Experiment gives NiFe2O4 (Fd-3m, inverse spinel, along [100], 298 K) a saturation magnetostriction of -46 10⁻⁶.
Experiment gives Ni (along [111], 298 K) a saturation magnetostriction of -27 10⁻⁶.
Experiment gives Fe (α, along [111], 298 K) a saturation magnetostriction of -21 10⁻⁶.
Experiments find that Mn0.7Mg0.44Fe1.86O4 (along [111], 298 K) has a saturation magnetostriction of -11 10⁻⁶.
Experiments find that Tb3Fe5O12 (Ia-3d, garnet, along [111], 298 K) has a saturation magnetostriction of 12 10⁻⁶.
Experiment gives Gd3Fe5O12 (Ia-3d, garnet, along [100], 296 K) a saturation magnetostriction of 0.17 10⁻⁶.
Experiment gives Fe82Si18 (amorphous, film, rf sputtered on glass, vacuum annealed 250 C for 2 h) a saturation magnetostriction of 24 10⁻⁶.
Experiments find that Fe81Al19 (Im-3m, polycrystal, A2, as-cast, 298 K) has a saturation magnetostriction of 27 10⁻⁶.